Rh (298 K) | measured | heat capacity 24.96 J/(mol K)
PbO (litharge, mean over 0-100 C, 273 to 373 K) | measured | heat capacity 49.2 J/(mol K)
Zn (approximate) | measured | heat capacity 24.2 J/(mol K)
CoO (298.15 K) | measured | heat capacity 55.2 J/(mol K)
Li2Se (298.15 K) | measured | heat capacity 71.47 J/(mol K)
V (293 K) | measured | heat capacity 25.59 J/(mol K)
KH2PO4 (298 K) | measured | heat capacity 117 J/(mol K)
Tl (from polynomial fit against temperature, 298 K) | measured | heat capacity 27.097 J/(mol K)
Pb (Fm-3m, fcc, 298.15 K) | measured | heat capacity 26.44 J/(mol K)
SiO2 (amorphous, 298 K) | measured | heat capacity 43.5 J/(mol K)
C (graphite, pyrolytic graphite, 300 K) | measured | heat capacity 8.52 J/(mol K)
Mg2SiO4 (298 K) | measured | heat capacity 118.42 J/(mol K)
Cu2O (Cu2O type, 293 K) | measured | heat capacity 63.75 J/(mol K)
SnO2 (P42/mnm, cassiterite, 298.15 K) | measured | heat capacity 52.6 J/(mol K)
Be (P63/mmc, α, hcp, approximate, 293 K) | measured | heat capacity 16.2 J/(mol K)
Sb2S3 (Pnma, stibnite) | measured | heat capacity 117.87 J/(mol K)
Zr (273 to 373 K) | measured | heat capacity 25.6 J/(mol K)
CuCl (F-43m, zincblende, 298 K) | measured | heat capacity 52.5 J/(mol K)
CoCl2 (298 K) | measured | heat capacity 78.49 J/(mol K)
NaCl (rock salt, 286 to 318 K) | measured | heat capacity 53.6 J/(mol K)
VSi2 (298.15 K) | measured | heat capacity 63.45 J/(mol K)
CaCO3 (aragonite, 293 K) | measured | heat capacity 81 J/(mol K)
BeO (298 K) | measured | heat capacity 25.52 J/(mol K)
Li (bcc, 300 K) | measured | heat capacity 24.79 J/(mol K)